Experiments find that Na (273 to 326 K) has a volume thermal expansion coefficient of 207 10⁻⁶/K. Experiments find that Lu2(WO4)3 (Pbcn, orthorhombic, 393 to 893 K) has a volume thermal expansion coefficient of -20.4 10⁻⁶/K. Experiments find that ZrMo2O8 (trigonal, 473 to 973 K) has a volume thermal expansion coefficient of 29.8 10⁻⁶/K. Experiment gives CaMgSi2O6 (pyroxene, 300 K) a volume thermal expansion coefficient of 33.27 10⁻⁶/K. Experiments find that MgO (1000 K) has a volume thermal expansion coefficient of 44.7 10⁻⁶/K. Experiments find that Ti (300 K) has a volume thermal expansion coefficient of 25.5 10⁻⁶/K. Experiment gives BAs (F-43m, zincblende) a volume thermal expansion coefficient of 11.55 10⁻⁶/K. Experiment gives CaCO3 (aragonite, 298 K) a volume thermal expansion coefficient of 61.4 10⁻⁶/K. Experiment gives ZrSiO4 (zircon, 673 K) a volume thermal expansion coefficient of 13.7 10⁻⁶/K. Experiments find that RbI (Fm-3m, rock salt, 295 K) has a volume thermal expansion coefficient of 116.46 10⁻⁶/K. Experiments find that Cu (293 K) has a volume thermal expansion coefficient of 49.1 10⁻⁶/K. Experiments find that Fe (Fm-3m, austenite, austenite phase of carbon steel, 0% C row) has a volume thermal expansion coefficient of 70 10⁻⁶/K. Experiment gives CaO (300 to 1250 K) a volume thermal expansion coefficient of 40 10⁻⁶/K. Experiments find that SiO2 (P42/mnm, stishovite, from linear fit to measured data, 273 K) has a volume thermal expansion coefficient of 18.63 10⁻⁶/K. Experiments find that Ca0.8Mg1.2Si2O6 (C2/c, clinopyroxene, 143 to 973 K) has a volume thermal expansion coefficient of 30.2 10⁻⁶/K. Experiments find that KI (Fm-3m, rock salt, 295 K) has a volume thermal expansion coefficient of 117.93 10⁻⁶/K.